Experimental results

## Si (Fd-3m, diamond, highest reported value, drift, 300 K)
Lab-measured results
electron mobility: 1350 cm²/(V s)

## ZnO (P63mc, film, 3.1e+19 carriers per cm³, wurtzite, Al-doped)
Lab-measured results
electron mobility: 29.4 cm²/(V s)

## In2O3 (film, 5.2e+20 carriers per cm³, Sn-doped, ALD at 500 C)
Lab-measured results
electron mobility: 47 cm²/(V s)

## Zn0.98Al0.02O (ceramic, 9.3e+19 carriers per cm³, wurtzite, nominal composition, c-axis textured ceramic, along c, Hall, 298 K)
Lab-measured results
electron mobility: 48.2 cm²/(V s)

## Ga0.51In0.49P (n-type, doped, majority carrier, 298 K)
Lab-measured results
electron mobility: 1000 cm²/(V s)

## Si (lattice scattering mobility, 300 K)
Lab-measured results
electron mobility: 1450 cm²/(V s)

## Al (Hall, 298 K)
Lab-measured results
electron mobility: 12.4 cm²/(V s)

## InP (film, n-type, 1.7 um thick epilayer, Hall, 300 K)
Lab-measured results
electron mobility: 4200 cm²/(V s)

## Cd3As2 (tetragonal, n-type, pulled crystal, Hall, 77 K)
Lab-measured results
electron mobility: 47300 cm²/(V s)

## SiO2 (amorphous, fused quartz, low-field, drift, 113 K)
Lab-measured results
electron mobility: 39.2 cm²/(V s)

## As2Te3 (lightly doped, 300 K)
Lab-measured results
electron mobility: 170 cm²/(V s)

## HgI2 (300 K)
Lab-measured results
electron mobility: 70 cm²/(V s)

## La2.25Ca0.778Te4 (polycrystal, 1.3e+21 carriers per cm³, Hall, 298 K)
Lab-measured results
electron mobility: 3.8 cm²/(V s)

## SiC (P63mc, 6H, along c, 298 K)
Lab-measured results
electron mobility: 100 cm²/(V s)

## ZnO (film, 1.1e+20 carriers per cm³, undoped, glow-discharge evaporated)
Lab-measured results
electron mobility: 14.7 cm²/(V s)

## In2O3 (1e+20 carriers per cm³, H-doped)
Lab-measured results
electron mobility: 100 cm²/(V s)

## CeO1.992 (Fm-3m, fluorite, oxygen-deficient, small polaron hopping, 1273 K)
Lab-measured results
electron mobility: 0.0081 cm²/(V s)

## GaAs (n-type, ND 4.80e13, NA 2.13e13 cm-3, Hall, 77 K)
Lab-measured results
electron mobility: 210000 cm²/(V s)

## InP (film, 1.2e+18 carriers per cm³, Se-doped n-type LPE layer, Hall, 300 K)
Lab-measured results
electron mobility: 1728 cm²/(V s)

## InN (film, 5e+18 carriers per cm³, n-type, reactively sputtered)
Lab-measured results
electron mobility: 20 cm²/(V s)

## AgBr (Fm-3m)
Lab-measured results
electron mobility: 240 cm²/(V s)

## EuS (Fm-3m, cubic, doped, n about 0.5-1e19 cm-3)
Lab-measured results
electron mobility: 30 cm²/(V s)

## Ga0.47In0.53As (film, 1.6e+15 carriers per cm³, epilayer on InP, MOVPE in nitrogen carrier gas, 300 K)
Lab-measured results
electron mobility: 11000 cm²/(V s)

## GaAs (film, 5e+17 carriers per cm³, n-type, Si-doped epitaxial layer, 293 K)
Lab-measured results
electron mobility: 2780 cm²/(V s)